compound	Debye temperature (experimental) [K]
Rh0.6Ru0.4 (from 1.4 to 4.2 K data, calorimetric)	527.9
Ta (from measurements near half the Debye temperature)	230
Ga (orthorhombic, approximate)	317
NaBr (from elastic constants, elastic)	208
Ge (low-temperature limit, T^3 region, calorimetric)	362
Fe2(MoO4)3	250
Re (high-temperature value, from half the Debye temperature up to it, calorimetric)	290
Mg (fitted to entropy at T, calorimetric, 300 K)	318
Nb0.055Mo0.301Re0.187Ru0.383Rh0.074 (hcp)	467
Na (P63/mmc, hcp, low-temperature limit, calorimetric)	159
W (from recoil-free fraction, 80-1067 K)	336.5
Al (Debye fit where heat capacity is half the Dulong-Petit value, calorimetric)	394
Ta (Im-3m, bcc, from specific heat between θ/2 and θ, calorimetric)	230
Ba8Ni0.8Zn6.4Ge38.8 (clathrate, resistivity)	300
Ti (low-temperature limit, calorimetric, 0 K)	430
PbTe (elastic)	165